## TmRh1.3Sn4 (phase II or III, not distinguished, 298 K)
Experimental results
density: 9.2 g/cm³

## H2O (polycrystal, ice I)
Experimental results
density: 0.9 g/cm³

## NbCl5 (monoclinic)
Experimental results
density: 2.74 g/cm³

## PbO (litharge (red))
Experimental results
density: 9.35 g/cm³

## Al2Si4O10(OH)2 (pyrophyllite)
Experimental results
density: 2.8 g/cm³

## Pb2Mn2Si2O9 (kentrolite)
Experimental results
density: 6.27 g/cm³

## Mg3Si4O10(OH)2 (P-1, talc, from X-ray cell)
Experimental results
density: 2.776 g/cm³

## Mn5(AsO4)2(OH)4 (P212121, arsenoclasite, measured specific gravity)
Experimental results
density: 4.16 g/cm³

## S (native sulfur, orthorhombic)
Experimental results
density: 2.07 g/cm³

## B4C (ceramic, typical specific gravity)
Experimental results
density: 2.5 g/cm³

## Li2SiF6(H2O)2 (monoclinic, 285 K)
Experimental results
density: 2.33 g/cm³

## CuNd3GeS7 (hexagonal, X-ray density from lattice parameters)
Experimental results
density: 5.123 g/cm³